Laboratory data

Researchers measured ZnF2 (in the basal plane, 300 K) and found that its linear thermal expansion coefficient is 8.6 10⁻⁶/K.
When SiO2 (amorphous, glass, 400 K) is measured, the linear thermal expansion coefficient is 0.55 10⁻⁶/K.
Researchers measured Fe3Se4 (100 K) and found that its linear thermal expansion coefficient is -3.8 10⁻⁶/K.
Researchers measured SiO2 (quartz, in the basal plane, 800 K) and found that its linear thermal expansion coefficient is 37.6 10⁻⁶/K.